Experimental results

## Ga0.47Al0.53As (AlAs-like mode, 300 K)
Experimental results
zone-centre TO phonon: 44.89 meV

## GaSb (zincblende, 300 K)
Experimental results
zone-centre TO phonon: 27.7 meV

## AgBr (4.4 K)
Experimental results
zone-centre TO phonon: 10.69 meV

## InAs (4 K)
Experimental results
zone-centre TO phonon: 27.1 meV

## GaSb (polycrystal, 300 K)
Experimental results
zone-centre TO phonon: 28.15 meV

## CsBr
Experimental results
zone-centre TO phonon: 9.2 meV

## Ge (zone-centre optical phonon)
Experimental results
zone-centre TO phonon: 37.3 meV

## InSb
Experimental results
zone-centre TO phonon: 22 meV

## CdTe (zincblende, 4 K)
Experimental results
zone-centre TO phonon: 17.4 meV

## ZnS (zincblende, 4 K)
Experimental results
zone-centre TO phonon: 34.2 meV

## AlP (F-43m, zincblende)
Experimental results
zone-centre TO phonon: 54.5 meV

## InAs (F-43m, zincblende)
Experimental results
zone-centre TO phonon: 27 meV

## C (Fd-3m, film, diamond, zone-centre optical phonon, from phosphorus bound-exciton replica spacing)
Experimental results
zone-centre TO phonon: 164.2 meV

## Ga0.27In0.73P0.40As0.60 (F-43m, zincblende, TO1, upper of two TO modes)
Experimental results
zone-centre TO phonon: 40 meV

## CdSe (wurtzite, 4 K)
Experimental results
zone-centre TO phonon: 20.5 meV

## CuI
Experimental results
zone-centre TO phonon: 16.5 meV

## ZnTe (300 K)
Experimental results
zone-centre TO phonon: 22.3 meV

## AlN (E1)
Experimental results
zone-centre TO phonon: 83 meV

## Ge (zone-centre optical phonon, LO and TO degenerate)
Experimental results
zone-centre TO phonon: 37 meV

## InSb (4 to 77 K)
Experimental results
zone-centre TO phonon: 22.6 meV

## AlSb (p-type, 300 K)
Experimental results
zone-centre TO phonon: 39.5 meV